Experimental results

Experiment gives Cu3(PO4)2 (grand mean over phosphate tetrahedra, for P-O) a bond length of 1.546 Å.
Experiment gives Ba6Ti17O40 (C2/c, average around Ti(8) site, for Ti-O) a bond length of 1.96 Å.
Experiments find that Mg2SiO4 (wadsleyite (β), mean of six, M3 site, for Mg-O) has a bond length of 2.089 Å.
Experiment gives SiO2 (amorphous, peak of pair correlation function, ambient pressure, for Si-O) a bond length of 1.59 Å.
Experiment gives MnBr2(H2O)2 (C2/m, CoCl2·2H2O type, monoclinic, for Mn-O, 298 K) a bond length of 2.147 Å.
Experiments find that AsO2 (As(V), tetrahedral, terminal O, for As-O) has a bond length of 1.61 Å.
Experiment gives Ru (for Ru-Ru) a bond length of 2.64 Å.
Experiments find that YbCl2 (SrI2 type, mean over seven neighbours, for Yb-Cl) has a bond length of 2.84 Å.
Experiment gives (Ca2Al(OH)6)2SO4(H2O)6 (R-3, shorter of two Ca-OH distances, for Ca-O) a bond length of 2.357 Å.
Experiment gives PtBr3 (average, Pt(IV) site, for Pt-Br) a bond length of 2.487 Å.
Experiment gives NSSb2F11 (P21/c, bridging F, for Sb-F) a bond length of 2.03 Å.
Experiments find that CuBr (for Cu-Br) has a bond length of 2.48 Å.
Experiment gives Ni2Mo6S8 (R-3, rhombohedral, shortest intracluster distance, within Mo3 triangle, for Mo-Mo) a bond length of 2.691 Å.
Experiment gives NbSe3 (P21/m, NbSe3 type, monoclinic, Se(7)-Se(9) pair, Nb III chain, for Se-Se) a bond length of 2.374 Å.
Experiment gives ScCl (R-3m, for Sc-Cl) a bond length of 2.59 Å.
Experiments find that BaNiO2 (shorter of two Ba-O distances, 8-coordinate Ba, for Ba-O) has a bond length of 2.8 Å.
Experiment gives Cu (Fm-3m, fcc, for Cu-Cu, 300 K) a bond length of 2.55 Å.
Experiment gives Pd16S7 (I-43m, cubic, shortest Pd-S bond, for Pd-S) a bond length of 2.27 Å.
Experiment gives NH4LiSO4 (phase II, Li-O(1), uncorrected for thermal motion, for Li-O, 298 K) a bond length of 1.891 Å.
Experiments find that Eu5Pb3 (I4/mcm, W5Si3 type, shortest, Pb(1)-Pb(1), for Pb-Pb) has a bond length of 3.11 Å.
Experiment gives Ba(B(OH)4)2(H2O) (mean over BO4 tetrahedra, for B-O) a bond length of 1.479 Å.
Experiment gives RuTe2 (Pa-3, pyrite type, for Ru-Te) a bond length of 2.64 Å.
Experiment gives Na (for Na-Na) a bond length of 3.71 Å.
Experiment gives SbBr3 (β, three short bonds, for Sb-Br) a bond length of 2.49 Å.